Reported measurements

## CaNi(CN)4(H2O)5 (at 589 nm, least principal value)
Lab-measured results
refractive index: 1.5405

## Nd(NO3)3(H2O)6 (at 589 nm, greatest principal value)
Lab-measured results
refractive index: 1.56

## Cr (at 600 nm, 298 K)
Lab-measured results
refractive index: 3.1935

## Mg3(PO4)2(H2O)8 (C2/m, at 589 nm, bobierrite, greatest principal value)
Lab-measured results
refractive index: 1.543

## As2S3 (film, at 550 nm)
Lab-measured results
refractive index: 2.65

## TlI (β)
Lab-measured results
refractive index: 2.78

## (UO2)6(SO4)(OH)10(H2O)12 (at 589 nm, uranopilite, average of numerous measurements, least principal value)
Lab-measured results
refractive index: 1.623

## TiO2 (Pbca, at 589 nm, brookite, natural mineral)
Lab-measured results
refractive index: 2.58

## C (P63/mmc, at 1550 nm, graphite, in the basal plane)
Lab-measured results
refractive index: 3.576

## BeAl2O4 (at 589 nm, chrysoberyl, synthetic alexandrite, flux-grown, Cr-doped, greatest principal value)
Lab-measured results
refractive index: 1.755

## Ge (at 436 nm)
Lab-measured results
refractive index: 4.03

## KFe3(SO4)2(OH)6 (at 589 nm, jarosite, least principal value)
Lab-measured results
refractive index: 1.715

## AsS (at 589 nm, realgar, greatest principal value)
Lab-measured results
refractive index: 2.7

## CaSO4(H2O)0.5 (at 589 nm, bassanite, synthetic hemihydrate, in the basal plane)
Lab-measured results
refractive index: 1.558

## K2CuCl4(H2O)2 (P42/mnm, at 589 nm, mitscherlichite, artificial material, in the basal plane)
Lab-measured results
refractive index: 1.6365

## Ca12Al14O33 (I-43d, at 589 nm)
Lab-measured results
refractive index: 1.611

## MgO (at 589 nm, fcc)
Lab-measured results
refractive index: 1.736

## CsI (at 1693.2 nm)
Lab-measured results
refractive index: 1.747

## Ag3AsS3 (at 589 nm, proustite, natural mineral, in the basal plane)
Lab-measured results
refractive index: 3.0877

## CaY2(CO3)4(H2O)6 (at 589 nm, kimuraite, natural mineral, about a fifth of Y replaced by lanthanides, middle principal value)
Lab-measured results
refractive index: 1.612

## KBr (at 10000 nm, cubic)
Lab-measured results
refractive index: 1.53

## TiO2 (film, at 640 nm, 280 nm thick, substrate at 100 C)
Lab-measured results
refractive index: 2.26

## Al2O3 (at 589 nm, corundum, natural ruby, Cr-containing, along c)
Lab-measured results
refractive index: 1.765

## Ca5(PO4)3F (at 589 nm, apatite, in the basal plane, 298 K)
Lab-measured results
refractive index: 1.634

## Fe0.333Zn0.667SO4(H2O)7 (Fe:Zn = 1:2, greatest principal value)
Lab-measured results
refractive index: 1.4867

## Al2O3 (film)
Lab-measured results
refractive index: 1.62

## Al2SiO5 (at 589 nm, kyanite, natural mineral, value varies, greatest principal value)
Lab-measured results
refractive index: 1.729

## Ba2Al4(CO3)4(OH)8(H2O)3 (at 589 nm, dresserite, greatest principal value)
Lab-measured results
refractive index: 1.601

## BaTiO3 (tetragonal, wavelength within 546-633 nm, in the basal plane)
Lab-measured results
refractive index: 2.44

## PbMoO4 (I41/a, at 501.6 nm, tetragonal, along c)
Lab-measured results
refractive index: 2.324

## SiC (average index, visible light)
Lab-measured results
refractive index: 2.68

## Al (at 2000 nm, measured in vacuum)
Lab-measured results
refractive index: 2.3